Laboratory data

Mg2SiO4 (for O, 1548 to 1898 K) was studied experimentally, and its activation energy of diffusion equals 89 kcal/mol.

SiO2 (quartz, for O, 1273 to 1493 K) was studied experimentally, and its activation energy of diffusion equals 55 kcal/mol.

As measured, CaSiO3 (α, for Ca) is found to have an activation energy of diffusion of 112 kcal/mol.

As measured, Fe (α, bcc, for Fe) is found to have an activation energy of diffusion of 59.7 kcal/mol.

As measured, Co (ε, chemical diffusion, 5 atm H2, for H, 473 to 673 K) is found to have an activation energy of diffusion of 13.8 kcal/mol.

Li (polycrystal, for Zn, 330 to 446 K) was studied experimentally, and its activation energy of diffusion equals 12.98 kcal/mol.

NaAlSi2O6(H2O) (analcime, water tracer diffusion near saturation, for H2O) was studied experimentally, and its activation energy of diffusion equals 17 kcal/mol.

As measured, Ni0.8Mo0.2 (polycrystal, for Mo, 1223 to 1573 K) is found to have an activation energy of diffusion of 50.3 kcal/mol.